Measured properties

[lab-measured] Cd(H2PO4)2(H2O)2: density = 2.74 g/cm³